Experimental results

## Fe3O4
Measured results
Curie temperature: 848.5 K

## EuOs4As12 (Im-3, filled skutterudite)
Measured results
Curie temperature: 25 K

## Mn2CoAl (F-43m, inverse Heusler)
Measured results
Curie temperature: 720 K

## Pd0.98Mn0.02
Measured results
Curie temperature: 5.8 K

## CaCu3Sn4O12 (A-site-ordered perovskite)
Measured results
Curie temperature: 10 K

## Ni0.92Ge0.08
Measured results
Curie temperature: 348 K

## Fe3GeTe2 (trilayer, before ionic gating, approximate)
Measured results
Curie temperature: 100 K

## Cu2OSeO3 (P213, approximate; onset of helimagnetic order (ferrimagnetic in applied field))
Measured results
Curie temperature: 59 K

## Ba0.8Sr0.2FeO3 (perovskite)
Measured results
Curie temperature: 55 K

## Fe3O4 (magnetite, approximate)
Measured results
Curie temperature: 850 K

## BaNi2Ga5Fe11O27 (P63/mmc, W-type)
Measured results
Curie temperature: 518 K

## CePt3B (P4mm, polycrystal, approximate; weak ferromagnetic transition below the Néel temperature)
Measured results
Curie temperature: 6 K

## (Tb0.45Dy0.55)0.9Er0.1Co2 (Fd-3m, MgCu2 type)
Measured results
Curie temperature: 168 K

## PtMnGa (F-43m, C1_b half-Heusler)
Measured results
Curie temperature: 220 K

## FeRhMo0.0833
Measured results
Curie temperature: 771 K

## Ni2MnSb (Heusler)
Measured results
Curie temperature: 360 K

## PuSb (approximate; antiferromagnetic above, up to about 90 K)
Measured results
Curie temperature: 70 K

## LaCo4B (P6/mmm, CeCo4B type)
Measured results
Curie temperature: 431 K

## Sr2CrOsO6 (double perovskite, approximate)
Measured results
Curie temperature: 725 K

## Co2MnO4 (approximate)
Measured results
Curie temperature: 183 K

## Ba2Mn2Fe12O22 (R-3m, Y-type hexaferrite)
Measured results
Curie temperature: 560 K

## Sr2FeMoO6 (double perovskite)
Measured results
Curie temperature: 415 K

## Cr2S3 (R-3, rhombohedral)
Measured results
Curie temperature: 120 K

## Ba2FeReO6 (cubic double perovskite)
Measured results
Curie temperature: 303 K